Measured properties

LaRu1.5Sn4.5 (Pr3Rh4Sn13 type, cP40) by measurement -> superconducting temperature 3.9 K
Re0.76V0.24 (D8_b) by measurement -> superconducting temperature 4.52 K